In the laboratory, MnO(OH) (at 546 nm, manganite, in air, R2 (maximum, polarised)) shows a reflectance of 20.5 %.
According to lab measurements, NiSbS (at 470 nm, ullmannite) has a reflectance of 47.6 %.
In the laboratory, PbS (at 45000 nm, free-carrier reflection minimum, wavelength approximate) shows a reflectance of 11 %.
In the laboratory, Sb2S3 (at 650 nm, stibnite, least principal value) shows a reflectance of 30.2 %.
According to lab measurements, Au (film, at 600 nm) has a reflectance of 93.1 %.
In the laboratory, Au (film, at 600 nm, normal incidence, mirror coating) shows a reflectance of 91.9 %.
In the laboratory, Ta (at 579 nm) shows a reflectance of 44 %.
According to lab measurements, Cu (visible light) has a reflectance of 75 %.